Experimental results

formula & method & density [g/cm³] \\
\hline
Ba3Ce2(CO3)5F2 (cebaite, calculated from X-ray cell) & experiment & 4.81 \\
ZnO & experiment & 5.55 \\
Mg3N2 (Mn2O3 type) & experiment & 2.712 \\
LiF (Fm-3m, NaCl structure) & experiment & 2.638 \\
LaB6 (cubic, 298 K) & experiment & 4.76 \\
Al2O3 (R-3c, corundum, ruby (Cr-doped), specific gravity) & experiment & 4 \\
U (Cmcm, α, 0.01 wt% carbon) & experiment & 19.02 \\
CeS & experiment & 5.94 \\
W2C (hexagonal close-packed) & experiment & 17.34 \\
KF (Fm-3m, carobbiite, halite group) & experiment & 2.52 \\
SiO2 (cristobalite, cubic) & experiment & 2.21 \\
CuSe (klockmannite, 298 K) & experiment & 6.128 \\
C (Fd-3m, diamond, CVD diamond, 298 K) & experiment & 3.5 \\
Ne (Fm-3m, fcc) & experiment & 1.51 \\
SbCl3 (288 to 298 K) & experiment & 3.14 \\
AlO(OH) & experiment & 3.03 \\
Na0.5K0.5NbO3 (ceramic, hot-pressed ceramic, 298 K) & experiment & 4.46 \\
Na3Al3Si3O12(NaCl) (sodalite, specific gravity of mineral) & experiment & 2.3 \\
Sn (form stable from -163 to +18 C) & experiment & 5.75 \\
MnHo2S4 (orthorhombic) & experiment & 5.71 \\
Fe4As5O13 (P-1, schneiderhöhnite, measured specific gravity) & experiment & 4.3 \\
SrNClO3 (Pnma, X-ray density) & experiment & 4 \\
ReO3 (cubic) & experiment & 7.43 \\
MgS (Fm-3m, NaCl type) & experiment & 2.66 \\